Band gap
- Na2MnGe2Se6: 1.93 eV
- Tl2Mn2O7: 1.6 eV